When NiO (298 K) is measured, the volume thermal expansion coefficient is 33 10⁻⁶/K.
When CaCO3 is measured, the volume thermal expansion coefficient is 17 10⁻⁶/K.
When Fe (solid at melting point) is measured, the volume thermal expansion coefficient is 57 10⁻⁶/K.
When FeO (Fm-3m, wüstite, 293 to 873 K) is measured, the volume thermal expansion coefficient is 34 10⁻⁶/K.
When HfScMo2VO12 (Pbcn, orthorhombic) is measured, the volume thermal expansion coefficient is -6.3 10⁻⁶/K.
When Cd is measured, the volume thermal expansion coefficient is 94 10⁻⁶/K.
Researchers measured LiBr (Fm-3m, NaCl type, 298 K) and found that its volume thermal expansion coefficient is 150 10⁻⁶/K.
Researchers measured Ca3Al2Si3O12 (Ia-3d, garnet, 300 K) and found that its volume thermal expansion coefficient is 16 10⁻⁶/K.